Researchers measured Ga (atomization enthalpy at 0 K, 0 K) and found that its cohesive energy is 271 kJ/mol.
When Ce (heat of sublimation) is measured, the cohesive energy is 398 kJ/mol.
Researchers measured Sc (standard enthalpy of atomization) and found that its cohesive energy is 390 kJ/mol.
When Cs (atomisation enthalpy at 25 C, 298 K) is measured, the cohesive energy is 76.5 kJ/mol.
Researchers measured Os (enthalpy of sublimation at 25 C, 298 K) and found that its cohesive energy is 791 kJ/mol.
When Ce (atomisation enthalpy) is measured, the cohesive energy is 423 kJ/mol.
Researchers measured Te (enthalpy of atomization) and found that its cohesive energy is 192 kJ/mol.
When Tl (enthalpy of atomization at 298.15 K, 298.15 K) is measured, the cohesive energy is 182.2 kJ/mol.